formula, source, heat of adsorption [kJ/mol]
"Pt ((111) face, dissociative, initial, average of several measurements, for H2)", lab-measured, 70
"ZnO ((000-1) face, stated equal to the (0001) value, polished and annealed stepped surface, for CO)", lab-measured, 50